## CrZnAlO4 (Fd-3m, spinel)
Lab-measured results
unit cell: a = 8.21 Å

## TiC0.61 (Fm-3m, NaCl type)
Lab-measured results
unit cell: a = 4.313 Å

## Ni(NO3)2(H2O)6 (triclinic)
Lab-measured results
unit cell: a = 5.79 Å, b = 7.69 Å, c = 11.89 Å

## Tl4UO2(CO3)3
Lab-measured results
unit cell: a = 10.684 Å, b = 9.309 Å, c = 12.726 Å

## TiAs (P63/mmc, B8_1, high temperature phase)
Lab-measured results
unit cell: a = 3.645 Å, c = 6.109 Å

## Pb9As4S15 (monoclinic)
Lab-measured results
unit cell: a = 8.951 Å, b = 31.9 Å, c = 8.489 Å

## Co2MnSi (Fm-3m, L2_1)
Lab-measured results
unit cell: a = 5.66 Å

## Nb3Cl8 (P-3m1, hexagonal)
Lab-measured results
unit cell: a = 6.744 Å, c = 12.268 Å

## YBa2Cu3O6 (tetragonal, oxygen content approximately 6)
Lab-measured results
unit cell: a = 3.859 Å

## AlAs (cubic)
Lab-measured results
unit cell: a = 5.631 Å

## Pb5Si8O21
Lab-measured results
unit cell: a = 9.123 Å, b = 11.807 Å, c = 16.268 Å

## Pt0.833Ag0.167 (Fm-3m, fcc (A1), solid solution at solubility limit)
Lab-measured results
unit cell: a = 3.94 Å

## NdInAu2 (Im-3m, powder, W type, disordered cubic subcell, annealed at 500 C)
Lab-measured results
unit cell: a = 3.516 Å

## CdO
Lab-measured results
unit cell: a = 4.7 Å

## Tl2Ba2Ca2Cu3O10 (Tl-2223)
Lab-measured results
unit cell: a = 3.87 Å, c = 35.6 Å

## Pb2Sb2S5 (orthorhombic)
Lab-measured results
unit cell: a = 11.355 Å